Values from experiment

composition	refractive index (experimental)
Na4P2O7(H2O)10 (at 589 nm, monoclinic, greatest principal value)	1.46
Si (at 1060 nm, coarsely rounded value)	3.5
Al2(SO4)3(H2O)17 (P-1, at 589 nm, alunogen, least principal value)	1.459
K2Mg5(Si2O5)6 (at 589 nm, greatest principal value)	1.55
Na2Al2Si3O10(H2O)2 (at 589 nm, natrolite, single mean value for anisotropic crystal)	1.48
Ca0.15Fe0.85SiO3 (at 589 nm, pyroxferroite, anisotropic crystal)	1.75
Y3Ga5O12 (Ia-3d, garnet, doped with about 1% Nd)	1.915
CaSiO3 (at 589 nm, wollastonite, least principal value)	1.619
K8CaSi10O25 (at 589 nm, in the basal plane)	1.551
Co3(BO3)2 (at 589 nm, least principal value)	1.84
RbTiOAsO4 (at 1064 nm, middle principal value, 293 K)	1.8114
Y2(MoO4)3 (at 589 nm, in the basal plane)	2.03
Al2SiO4F2 (at 486.1 nm, topaz, least principal value)	1.6209
RbClO4 (at 589 nm, orthorhombic, greatest principal value)	1.4732
KAl3Si3O10(OH)2 (at 589 nm, muscovite, Fe-free, greatest principal value)	1.588
Te (amorphous, zero-frequency limit, electronic part only, 298 K)	3.4
Ca4Al6Si6O24CO3 (at 589 nm, meionite, in the basal plane)	1.595
ZnS (α, n_infinity, electronic long-wavelength limit, along c)	2.275
Na4P2O7 (at 589 nm, least principal value)	1.475
KAl3Si3O10(OH)2 (at 430 nm, muscovite, fast ray, thin mica sheet, in the basal plane)	1.607
GaAs (at 5000 nm)	3.3
Na2S2O3(H2O)5 (at 589 nm, monoclinic, middle principal value)	1.508
ZnS (at 10600 nm, wurtzite, along c, 293 K)	2.219
Fe2(SO4)3(H2O)9 (at 589 nm, coquimbite, least principal value)	1.54
Ag2S2O6(H2O)2 (at 656 nm, orthorhombic, least principal value)	1.6272
KH2PO4 (at 546.1 nm, approximate, in the basal plane, 298 K)	1.51
C (Fd-3m, at 60 nm, diamond)	0.5
ZnSe (film, at 500 nm, evaporated layer)	2.74
Mg3B2O6 (at 589 nm, kotoite, greatest principal value)	1.673
Se (amorphous, at 589 nm)	2.94
BaSO4 (Pnma, at 589 nm, barite, single value given)	1.637
CaHAsO4 (at 589 nm, middle principal value)	1.65